Values from experiment

As measured, HfOCl2(H2O)8 (tetragonal, greatest principal value) is found to have a refractive index of 1.557.
LiH2PO3 (at 530 nm, middle principal value) was studied experimentally, and its refractive index equals 1.575.
As measured, Fe(ClO4)2(H2O)6 (at 589 nm, in the basal plane) is found to have a refractive index of 1.493.
As measured, BN (hexagonal, wavelength between 540 and 590 nm, along c) is found to have a refractive index of 1.66.
As measured, K2NaFe(CN)6 (at 589 nm, least principal value) is found to have a refractive index of 1.58.
As measured, SiO2 (amorphous, fused silica) is found to have a refractive index of 1.46.
As measured, AlP (F-43m, zincblende, 300 K) is found to have a refractive index of 3.
As measured, Ta2O5 (film, at 550 nm) is found to have a refractive index of 2.07.
As measured, KH2PO4 (at 694 nm, in the basal plane, 298 K) is found to have a refractive index of 1.505.
RbBr (at 589 nm, fcc) was studied experimentally, and its refractive index equals 1.5528.
As measured, K2Ca23Si12O48 (at 589 nm, least principal value) is found to have a refractive index of 1.695.
(NH4)2Mg(SO4)2(H2O)6 (P21/c, at 589 nm, boussingaultite, middle principal value) was studied experimentally, and its refractive index equals 1.473.
KAlSi3O8 (C2/m, at 589 nm, orthoclase, natural gem with ilmenite and hematite exsolutions, middle principal value) was studied experimentally, and its refractive index equals 1.525.
MgFe2O4 (at 671 nm, magnesioferrite, natural mineral, lithium light) was studied experimentally, and its refractive index equals 2.43.
RbFe(SeO4)2(H2O)12 (at 589 nm, cubic, 291 K) was studied experimentally, and its refractive index equals 1.507.
KMg3(AlSi3O10)(OH)2 (C2/m, at 589 nm, phlogopite, greatest principal value) was studied experimentally, and its refractive index equals 1.6.
(NH4)2MnF5 (at 656 nm, least principal value) was studied experimentally, and its refractive index equals 1.449.
As measured, KFe3(SO4)2(OH)6 (at 589 nm, jarosite) is found to have a refractive index of 1.82.
CaFeSi2O6 (at 589 nm, hedenbergite, least principal value) was studied experimentally, and its refractive index equals 1.732.
As measured, (NH4)3H(SO4)2 (at 589 nm, letovicite, single listed index) is found to have a refractive index of 1.526.
PbNb4O11 (at 457.9 nm, along c, 298 K) was studied experimentally, and its refractive index equals 2.5047.
BaSO4 (at 589 nm, barite, middle principal value, 473 K) was studied experimentally, and its refractive index equals 1.6347.
As measured, Fe3(PO4)2(H2O)8 (at 589 nm, vivianite, single listed value) is found to have a refractive index of 1.6.
As measured, Rb2Co(SO4)2(H2O)6 (at 656 nm, greatest principal value) is found to have a refractive index of 1.4985.